CdI2 (P-3m1, CdI2 type) | experimental | unit cell a = 4.245 Å, c = 6.864 Å
K2TiBr6 (Fm-3m, powder, K2PtCl6 type) | experimental | unit cell a = 10.35 Å
TbO2 (Fm-3m, fluorite type) | experimental | unit cell a = 5.22 Å
Ti0.97Mo0.03 (α″ martensite (orthorhombic), after quenching and high-pressure soaking) | experimental | unit cell a = 3.007 Å, c = 4.65 Å
InSb | experimental | unit cell a = 6.46 Å
ScF3 (ScF3(II), orthorhombic, metastable phase made at 100 kbar) | experimental | unit cell a = 6.058 Å, b = 6.558 Å, c = 4.238 Å
FeS (P63/mmc, troilite, niccolite subcell, 301 K) | experimental | unit cell a = 3.446 Å, c = 5.877 Å
Ni2PSn (Ni2PSn type) | experimental | unit cell c = 5.086 Å
Sr2.7La0.3Fe1.4Co0.6O7 (I4/mmm, ceramic, n = 2 Ruddlesden-Popper, oxygen-deficient (7-delta), in air, <3% perovskite impurity, 298 K) | experimental | unit cell a = 3.853 Å, c = 20.138 Å
Mo0.852W0.148 (293 K) | experimental | unit cell a = 3.15 Å
PdBr2 (γ) | experimental | unit cell a = 12.87 Å, b = 3.97 Å, c = 6.58 Å
Sm3Sb4S9 (orthorhombic) | experimental | unit cell a = 17.1 Å, b = 24.68 Å, c = 4.02 Å
CaAlSi (P3, 5-fold stacking, 298 K) | experimental | unit cell a = 4.217 Å, c = 22.064 Å
CeNi12B6 (298 K) | experimental | unit cell b = 7.407 Å
MgCr2O4 (Fd-3m, spinel) | experimental | unit cell a = 8.322 Å
Lu3Al5O12 (Ia-3d, ceramic, garnet, lightly Ce-doped, about 0.013 Ce per formula unit) | experimental | unit cell a = 11.89 Å